Pb0.78Sn0.22Te (film, 1.3e+14 carriers per cm³, n-type, In-doped epitaxial layer, Hall, 77 K) by measurement -> electron mobility 2400 cm²/(V s)
InAs (F-43m, zinc blende, intrinsic or lightly doped, 300 K) by measurement -> electron mobility 33000 cm²/(V s)
Cd2SnO4 (film, degenerate n-type, carriers above 1e20 per cm3, magnetron sputtered film, 298 K) by measurement -> electron mobility 35 cm²/(V s)
PtSb2 (Pa-3, pyrite, Hall, 300 K) by measurement -> electron mobility 420 cm²/(V s)
Ga0.47In0.53As (film, 1.5e+17 carriers per cm³, n-type, doped epilayer on InP, Hall, 300 K) by measurement -> electron mobility 6300 cm²/(V s)
GaAs (film, undoped, residual n-type, 12 um thick LP-MOCVD layer, Hall, 300 K) by measurement -> electron mobility 9000 cm²/(V s)
CdSe (α, 298 K) by measurement -> electron mobility 500 cm²/(V s)
InAs0.04Sb0.96 (film, n-type, 100 um epilayer grown from graphite boat, substrate removed, peak value, Hall, 200 K) by measurement -> electron mobility 100000 cm²/(V s)
La2.39Ca0.638Te4 (polycrystal, 1.4e+21 carriers per cm³, Hall, 298 K) by measurement -> electron mobility 4.6 cm²/(V s)
SnSe0.97Br0.03 (polycrystal, 1.8e+18 carriers per cm³, n-type, nominal composition, grain-boundary limited, Hall) by measurement -> electron mobility 0.6 cm²/(V s)
InP (semi-insulating, Fe-doped, as-grown LEC, Hall) by measurement -> electron mobility 3058 cm²/(V s)
CdGeAs2 (I-42d, chalcopyrite, approximate guide value for pure material, 298 K) by measurement -> electron mobility 2000 cm²/(V s)
ZnO (film, 4.1e+18 carriers per cm³, n-type, epitaxial on sapphire, deposited at 450 C, in the basal plane, Hall, 300 K) by measurement -> electron mobility 19.5 cm²/(V s)
Ga0.66In0.34Sb (polycrystal, 3.8e+17 carriers per cm³, n-type, Te-doped, 300 K) by measurement -> electron mobility 8480 cm²/(V s)
In2O3 (film, 5e+20 carriers per cm³, Sn-doped (ITO), spray deposited, Hall) by measurement -> electron mobility 30 cm²/(V s)
SiC (P63mc, 4H, varies with doping density, along c, 300 K) by measurement -> electron mobility 800 cm²/(V s)
ZnO (1e+14 carriers per cm³, approximate, weakly n-type, Li-containing substrate) by measurement -> electron mobility 150 cm²/(V s)
ZnSe (cyclotron mobility at 7 T, photoexcited electrons, high-purity as-grown crystal, 4.2 K) by measurement -> electron mobility 230000 cm²/(V s)
Mg2Ge (approximate, Hall, 300 K) by measurement -> electron mobility 170 cm²/(V s)
GaN (film, 6.8e+16 carriers per cm³, n-type, unintentionally doped, 40 um thick HVPE film, Hall, 130 K) by measurement -> electron mobility 1784 cm²/(V s)
Ag (drift, 300 K) by measurement -> electron mobility 56 cm²/(V s)
Ga2Te3 (F-43m, α, cubic) by measurement -> electron mobility 340 cm²/(V s)
GaAs (film, 1e+15 carriers per cm³, n-type, residual donors assumed Si, epitaxial layer, 300 K) by measurement -> electron mobility 6300 cm²/(V s)
Ag2S (β, 373 K) by measurement -> electron mobility 63.5 cm²/(V s)
Si (high-purity n-type, before irradiation, Hall, 300 K) by measurement -> electron mobility 1200 cm²/(V s)
PbSe (approximate value, 298 K) by measurement -> electron mobility 900 cm²/(V s)
Ga2O3 (film, 4.8e+17 carriers per cm³, β, Si-doped n-type, LPCVD on 6° off-axis c-sapphire, Hall, 298 K) by measurement -> electron mobility 106.6 cm²/(V s)
ZnO (film, 4.9e+20 carriers per cm³, B-doped, ALD film) by measurement -> electron mobility 26 cm²/(V s)
TiO2 (anatase) by measurement -> electron mobility 10 cm²/(V s)
GaSb (F-43m, zinc blende) by measurement -> electron mobility 3760 cm²/(V s)
SnO2 (film, 1.4e+15 carriers per cm³, pulsed laser deposited at 5 Pa oxygen) by measurement -> electron mobility 15.6 cm²/(V s)
ZnO (film, 2.5e+20 carriers per cm³, B-doped, rf sputtered at 90 C, Hall) by measurement -> electron mobility 39 cm²/(V s)